{"formula": "Zr (α, 273 to 373 K)", "source": "lab-measured", "linear thermal expansion coefficient [10⁻⁶/K]": 6.3}
{"formula": "Pr (500 K)", "source": "lab-measured", "linear thermal expansion coefficient [10⁻⁶/K]": 5.3}